Laboratory data

[lab-measured] Tl2Cu(SeO4)2(H2O)6 (monoclinic): density = 3.94 g/cm³